In the laboratory, Se (hexagonal, magnitude only, 300 K) shows an elastic constant C14 of 6.2 GPa.

In the laboratory, Cr2O3 (R-3c, eskolaite, 298 K) shows an elastic constant C14 of -19 GPa.